Laboratory data

formula, source, core-level binding energy [eV]
"Cu23.2Zn13Sn12.7Se15S36.1 (powder, 3d5/2, argon-ion etched surface, for Se)", experimental, 53.9
"AlAs (2p, for Al)", experimental, 73.6
"Gd (5p, doublet unresolved, for Gd)", experimental, 20
"Sr (3p1/2, for Sr)", experimental, 279.1
"Bi2MoO6 (powder, orthorhombic, 1s, Mo-O component, oxygen-deficient sample, C 1s at 284.8 eV, for O)", experimental, 531.24
"ZnO (powder, O 1s, lattice oxygen component, C 1s reference 284.6 eV, hydrothermal nanorod microspheres, for O)", experimental, 530.2
"Pd (3s, for Pd)", experimental, 671.7
"HgS (Hg 4f7/2, C 1s = 285 eV reference, for Hg)", experimental, 101